Experimental results

When CaMg(CO3)2 (R-3, dolomite, ordered, untreated, for Ca-O) is measured, the bond length is 2.3802 Å.